Measured properties

compound	microindentation hardness (experimental) [GPa]
CdSiAs2	6.85
Cr3C2 (orthorhombic, approximate value)	21
WSi2 (tetragonal)	12
TaB2 (load 0.5 N, 298 K)	19.6
B4C (ceramic, 298 K)	48.5
MoC	15
CoSi2 (load 0.2 N, 773 K)	3.22
NbC	20.55
TaB2 (hexagonal)	22
Cu (polycrystal, electropolished, low defect density, commercial-purity copper M1)	0.65
Al6Si2O13 (ceramic, mullite, grain size about 1 um)	11.5
Os2Si3 (load 1 N)	19.6